Measured properties

Experiment gives Mg (low-temperature limit, calorimetric) a Debye temperature of 403 K. Experiments find that KCl (elastic, 3 K) has a Debye temperature of 246 K. Experiment gives I8Sb8Sn38 (type-I clathrate, diffraction) a Debye temperature of 159 K. Experiments find that NaCl (low-temperature limit, calorimetric) has a Debye temperature of 321 K. Experiments find that Eu (value at 0 K, elastic) has a Debye temperature of 118 K. Experiment gives Ti (from about half the Debye temperature up to it, calorimetric) a Debye temperature of 355 K. Experiments find that Mo0.6Re0.4 (Im-3m, bcc, calorimetric) has a Debye temperature of 340 K. Experiments find that Nb0.139Mo0.323Ru0.347Rh0.091Pd0.100 (P63/mmc, hcp, calorimetric) has a Debye temperature of 328 K.